{"formula": "Cu3Au (cubic, ordered, for Cu-Cu)", "source": "experimental", "bond length [Å]": 2.65}
{"formula": "NiSO4(H2O)7 (mean of six in MeO6 octahedron, for Ni-O)", "source": "experimental", "bond length [Å]": 2.03}